Reported measurements

NiI2 was studied experimentally, and its heat of fusion equals 48 kJ/mol.
As measured, RbOH (β) is found to have a heat of fusion of 8.9 kJ/mol.
As measured, Ca (Im-3m, beta, bcc) is found to have a heat of fusion of 8.5 kJ/mol.
SiO2 (quartz) was studied experimentally, and its heat of fusion equals 9.4 kJ/mol.
As measured, Na2TiO3 is found to have a heat of fusion of 70 kJ/mol.
MoF6 (I) was studied experimentally, and its heat of fusion equals 4.3 kJ/mol.
As measured, LiClO4 is found to have a heat of fusion of 29 kJ/mol.
As measured, SiH4 (I) is found to have a heat of fusion of 0.67 kJ/mol.
As measured, AlCl3 is found to have a heat of fusion of 36 kJ/mol.
As measured, H2O (ice, 273 K) is found to have a heat of fusion of 6 kJ/mol.
As measured, H2O (ice, at the normal melting point) is found to have a heat of fusion of 6 kJ/mol.
Cs2CrO4 was studied experimentally, and its heat of fusion equals 35 kJ/mol.
As measured, VCl2 is found to have a heat of fusion of 35 kJ/mol.
Na3AlF6 (β) was studied experimentally, and its heat of fusion equals 115 kJ/mol.
BeCl2 was studied experimentally, and its heat of fusion equals 8.7 kJ/mol.
K2Cr2O7 was studied experimentally, and its heat of fusion equals 36 kJ/mol.